Values from experiment

compound & method & unit cell \\
\hline
Ca5Si6O16(OH)2(H2O)7 (plombierite (tobermorite 14A) MDO2, B11b setting, unique axis c, gamma 123.25 deg) & experiment & a = 6.735 Å, b = 7.425 Å, c = 27.987 Å \\
Sr3Ir2O7 (I4/mmm, tetragonal, earlier tetragonal refinement) & experiment & a = 3.896 Å, c = 20.879 Å \\
La0.1Ir4Ge0.3Sb11.7 (Im-3, polycrystal, skutterudite, nominal composition, refined La occupancy 0.08) & experiment & a = 9.24 Å \\
BiFeO3 (R3c, rhombohedrally distorted perovskite, hexagonal setting) & experiment & a = 5.578 Å, c = 13.868 Å \\
Fe3O4 (cubic) & experiment & a = 8.39 Å \\
BaCu3O4 (orthorhombic, oriented secondary phase in epitaxial RBa2Cu3O7 film) & experiment & a = 11.01 Å, b = 5.5 Å, c = 3.923 Å \\
Mn(H2O)6SnCl6 (J6_1 type) & experiment & a = 10.66 Å, c = 11.06 Å \\
Rb2KFeF6 (Fm-3m, elpasolite) & experiment & a = 8.869 Å \\
Mg7(SiO4)3F2 (humite, Pnma setting, 298 K) & experiment & a = 10.243 Å, b = 20.72 Å, c = 4.735 Å \\
Al6K0.67O9.33 (mullite type) & experiment & a = 7.693 Å, b = 7.673 Å, c = 2.932 Å \\
InF3 (R-3c, VF3 type) & experiment & a = 5.419 Å, c = 14.43 Å \\
SrS2O6(H2O)4 (P62, hexagonal) & experiment & a = 6.32 Å, c = 19.28 Å \\